Experimental results

Nb3Ge (film, sputtered film) by measurement -> superconducting temperature 23 K
V2.48Ga (Pm-3n, beta-W type (A15)) by measurement -> superconducting temperature 9.6 K
BiPd (α) by measurement -> superconducting temperature 3.8 K
Ni3ZnN (perovskite, approximate) by measurement -> superconducting temperature 3 K
Li2IrSi3 by measurement -> superconducting temperature 3.8 K
Mo3Os (Pm-3n, A15) by measurement -> superconducting temperature 12 K
Tl2Ca2Ba2Cu3O10 (ceramic, 2223, tetragonal, sample about 80% 2223 and 15% 2122 phase) by measurement -> superconducting temperature 117 K
TlSr2Ca2Cu3O9 (Tl-1223, oxygen-deficient, O9-delta) by measurement -> superconducting temperature 106 K
LaRhSi3 (I4mm, BaNiSn3 type) by measurement -> superconducting temperature 1.9 K
LaFeAsO0.64H0.36 (P4/nmm, ZrCuSiAs type) by measurement -> superconducting temperature 33 K
Nb0.44Ti0.56 (Im-3m, bcc) by measurement -> superconducting temperature 9.4 K
Cu1.4Mo6Se8 (rhombohedral Chevrel phase) by measurement -> superconducting temperature 5.7 K
La1.83Sr0.17CuO4 (I4/mmm, ceramic, K2NiF4 type, tetragonal, resistive midpoint) by measurement -> superconducting temperature 38 K
Nb3Ga (argon arc-melted) by measurement -> superconducting temperature 16 K
HoMo6S8 (Chevrel, upper transition; reentrant, normal again below about 0.7 K) by measurement -> superconducting temperature 1.8 K
Ir by measurement -> superconducting temperature 0.11 K
Ta5Mo35W5Re35Ru20 (P42/mnm, σ) by measurement -> superconducting temperature 6.3 K
La1.85Ba0.15CuO4 (K2NiF4 type, approximate, optimum doping) by measurement -> superconducting temperature 30 K
Ti0.77Mo0.23 (β) by measurement -> superconducting temperature 4 K
(V0.99Nb0.01)3Si (Pm-3n, Cr3Si type) by measurement -> superconducting temperature 16 K
HgBa2CaCu2O6 (P4/mmm, Hg-1212) by measurement -> superconducting temperature 123 K
KTl1.5C4 (stage I) by measurement -> superconducting temperature 2.7 K
Nb3Ge (Pm-3n, A15, CVD, unirradiated, order parameter 0.86) by measurement -> superconducting temperature 21 K
Nb0.65Ti0.15Zr0.20 by measurement -> superconducting temperature 9.8 K
HgBa2CaCu2O6 (oxygen excess, O6+z) by measurement -> superconducting temperature 125 K
Zr0.65Pd0.35 (amorphous) by measurement -> superconducting temperature 3.5 K
Bi2Sr2CaCu2O8 (as-grown) by measurement -> superconducting temperature 85 K
LiTiSe2 (P-3m1, powder, 1T, nominal Li content) by measurement -> superconducting temperature 2.4 K
CuRh2Se4 (Fd-3m, spinel) by measurement -> superconducting temperature 3.5 K
ErRh1.1Sn3.6 (re-entrant superconductor; phase II or III, not distinguished) by measurement -> superconducting temperature 0.97 K
LaRhSi3 (I4mm, BaNiSn3 type) by measurement -> superconducting temperature 2.2 K
C4KTl1.5 (stage 1 graphite intercalation compound) by measurement -> superconducting temperature 2.6 K